TeO2 (P41212, paratellurite, d14) by measurement -> second-harmonic coefficient 0.39 pm/V
BaTiO3 (tetragonal (4mm), d31, fundamental 1064 nm where available) by measurement -> second-harmonic coefficient -14.4 pm/V
KH2PO4 (at 1064.2 nm, d36, absolute value) by measurement -> second-harmonic coefficient 0.4 pm/V
BaB2O4 (at 1064 nm, d33) by measurement -> second-harmonic coefficient 0.04 pm/V
Gd2(MoO4)3 (at 1064 nm, d33) by measurement -> second-harmonic coefficient 0.05 pm/V
KTiOAsO4 (orthorhombic, d32) by measurement -> second-harmonic coefficient 5.2 pm/V
PbTiO3 (at 1064 nm, tetragonal, class 4mm, d33) by measurement -> second-harmonic coefficient 7.5 pm/V
NH4H2PO4 (at 632.8 nm, d36) by measurement -> second-harmonic coefficient 0.575 pm/V